Measurements on CdCl2 (rhombohedral) yield a melting point of 568 °C.

Measurements on Hg (solid) yield a melting point of -38.9 °C.

By experiment, one obtains for K2HfCl6 a melting point of 802 °C.

Measurements on SbCl3F2 yield a melting point of 55 °C.

Measurements on NH4CdCl3 yield a melting point of 289 °C.

Measurements on Mg(NO3)2(H2O)6 (P21/c) yield a melting point of 89 °C.

Measurements on Al2Te3 yield a melting point of 900 °C.

By experiment, one obtains for K3Cr2Cl9 a melting point of 811 °C.